Laboratory data

- SiO2 (at 589 nm, quartz, single value for both rays): refractive index (measured) 1.55
- Pt(NH3)2Cl4 (isomer with NH3 trans to Cl, greatest principal value): refractive index (measured) 1.994
- Ca2SiO4 (at 589 nm, α', middle principal value): refractive index (measured) 1.717
- Ca2SiO4(H2O) (at 589 nm, second orthorhombic phase ({100} laths), middle principal value): refractive index (measured) 1.62
- Sb2S3 (powder, at 671 nm, isotropic red pigment): refractive index (measured) 2.65
- As2S3 (amorphous, at 4000 nm): refractive index (measured) 2.41
- Si2O3 (film, at 550 nm, wavelength approximate): refractive index (measured) 1.55
- NaCa2Si5Al5O20(H2O)6 (at 589 nm, greatest principal value): refractive index (measured) 1.545
- K2MnV4O12 (P21/c, at 589 nm, ronneburgite, greatest principal value): refractive index (measured) 1.988
- KI (at 656 nm, relative to air, 293 K): refractive index (measured) 1.6581
- LiAlSi4O10 (at 589 nm, petalite, birefringent): refractive index (measured) 1.51
- Sr0.75Ba0.25Nb2O6 (at 633 nm, tetragonal (4mm), in the basal plane): refractive index (measured) 2.312
- CdCr2S4 (polycrystal, at 1500 nm, hot-pressed): refractive index (measured) 2.97
- NaMg(SO4)(OH)(H2O)2 (at 589 nm, uklonskovite, greatest principal value): refractive index (measured) 1.5
- SiO2 (amorphous, at 4000 nm, fused silica, Corning 7940): refractive index (measured) 1.389
- CaAl2Si2O8 (P63/mcm, at 589 nm, hexagonal, in the basal plane): refractive index (measured) 1.585
- Ca4Al6Si6O24CO3 (at 589 nm, meionite, least principal value): refractive index (measured) 1.559
- PbO (at 589 nm, greatest principal value): refractive index (measured) 2.71
- Ge0.28Se0.60Te0.12 (amorphous, at 1500 nm): refractive index (measured) 2.61
- CaFeSiO4 (at 589 nm, least principal value): refractive index (measured) 1.696
- MgSe (at 589 nm): refractive index (measured) 2.42
- LiNdP4O12 (C2/c, monoclinic, least principal value): refractive index (measured) 1.6065
- KCl (at 488 nm, 298 K): refractive index (measured) 1.5
- SiO2 (amorphous, at 589 nm, hydrolyzed SiCl4 silica (type III)): refractive index (measured) 1.458